Laboratory data

Task: give the experimental result for MgSiO3 (enstatite (orthorhombic pyroxene), 298 K).
Answer: elastic constant C23 52.7 GPa